Reported measurements

Ce2S3 (β, for Ce, 298 K) | measured | effective paramagnetic moment 2.29 μB